Measured properties

| compound | unit cell, experimental |
|---|---|
| CuY3SiSe7 (hexagonal) | a = 10.269 Å, c = 5.954 Å |
| NbN0.98 (Fm-3m, NaCl type) | a = 4.392 Å |
| Tc (hexagonal) | a = 2.735 Å, c = 4.391 Å |
| MgZn2 (β2', hexagonal, semicoherent disc precipitate in Mg-Zn alloy) | a = 5.2 Å, c = 8.48 Å |
| TbPO4 (I41/amd, xenotime) | a = 6.932 Å, c = 6.061 Å |
| LaRh (CrB type) | b = 11.14 Å |
| Rb (Im-3m, bcc, 77 K) | a = 5.61 Å |
| MgGeP2 (zinc blende type, cubic, disordered metal atoms) | a = 5.652 Å |
| UN2 (Fm-3m, CaF2 type) | a = 5.301 Å |
| GdCo12B6 (R-3m, SrNi12B6 type, 298 K) | a = 9.454 Å, c = 7.449 Å |
| (La0.937Sr0.063)2CuO4 (I4/mmm, K2NiF4 type, tetragonal) | a = 3.778 Å, c = 13.216 Å |
| URu1.2Re0.8Si2 (I4/mmm, ThCr2Si2 type) | a = 4.126 Å, c = 9.725 Å |
| SnNbS3 (tetragonal) | a = 4.05 Å, c = 11.77 Å |
| Na2MgInF7 (orthorhombic weberite) | a = 7.37 Å, b = 10.44 Å, c = 7.57 Å |
| ThAu2Si2 (I4/mmm, ThCr2Si2 type, annealed at 500 C) | a = 4.295 Å, c = 10.347 Å |
| Er3Ga5O12 (Ia-3d, garnet) | a = 12.25 Å |
| Cs3MnF7 (P4/mbm, K3SiF7 type) | a = 8.369 Å, c = 6.233 Å |
| K2Ca3(CO3)4 (disordered orthorhombic, 6 GPa polymorph, quenched from 6 GPa, Pnam setting) | a = 7.539 Å, b = 8.78 Å, c = 16.181 Å |
| Mn0.5Pt0.5O2 (powder, orthorhombic CaCl2 type) | a = 4.382 Å, b = 4.557 Å, c = 3.006 Å |
| Fe41.2Nb25.7Ni33.1 (P63/mmc, C14 Laves) | a = 4.786 Å, c = 7.78 Å |
| Cu4Ga (P63/mmc, A3) | a = 2.59 Å, c = 4.23 Å |
| TiNi2Sn (Fm-3m, powder, AlCu2Mn type) | a = 6.089 Å |
| W4Nb26O77 (monoclinic cell) | a = 29.74 Å, b = 3.824 Å, c = 25.98 Å |
| Ti (hexagonal) | a = 2.951 Å, c = 4.679 Å |